NiMn is metallic, so its forbidden gap is 0 eV. What is the forbidden gap of Cu₂MnGeS₄? It is 2.21 eV.